composition & method & formation enthalpy [kJ/mol] \\
\hline
CuO (C2/c, tenorite, 298.15 K) & experiment & -155.4 \\
CuO (C2/c, tenorite, 298.15 K) & experiment & -156.1 \\